Laboratory data

formula & method & core-level binding energy [eV] \\
\hline
VO2 (O 1s, average of database entries, for O) & experiment & 530 \\
ZnO (O 1s, average of database entries, for O) & experiment & 530.4 \\
Ho (4s1/2, for Ho) & experiment & 431 \\
NaNbO3 (Pmc21, powder, orthorhombic, 3d3/2, for Nb) & experiment & 209.4 \\